formula	unit cell (lab-measured)
K2Se (cF12)	a = 7.69 Å
LiNO3 (R-3c, calcite type (NaNO3 structure), hexagonal cell, 293 K)	a = 4.69 Å, c = 15.21 Å
VFe (tetragonal)	a = 8.95 Å, c = 4.62 Å
(Fe4B4)37Nd41 (P42/n)	a = 7.14 Å, c = 144.57 Å
PdP2 (PdP2 type, 298 K)	a = 6.78 Å
PbBi2S4 (galenobismutite, synthetic)	a = 11.73 Å, b = 14.47 Å, c = 4.08 Å
Na4B10O17(H2O)5 (nasinite)	a = 12.02 Å, b = 6.52 Å, c = 11.17 Å
ZnEr6Ge2S14 (hexagonal)	a = 9.61 Å, c = 5.81 Å
Pb5(AsO4)3Cl (mimetesite)	a = 10.26 Å, c = 7.44 Å
TiCr2 (Fd-3m, C15)	a = 6.91 Å
GaS (P63/mmc, GaS type)	a = 3.58 Å
Ru (hcp, 298 K)	a = 2.7 Å, c = 4.28 Å
AgLi (cubic)	a = 3.17 Å
Ga (A11)	a = 4.52 Å, b = 4.51 Å, c = 7.65 Å
Na3AlP2 (orthorhombic, alternative setting, a and b interchanged)	a = 6.77 Å, b = 13.19 Å, c = 6.08 Å
Ho7PtI12 (R-3, 293 K)	a = 15.41 Å, c = 10.78 Å